Laboratory data

formula & method & formation enthalpy [kcal/mol] \\
\hline
Cd3As2 (tetragonal, 298 K) & experiment & -9.1 \\
CoSb2 (298 K) & experiment & -13 \\
CuMg2 (298 K) & experiment & -6.95 \\
AlN (298 K) & experiment & -76.1 \\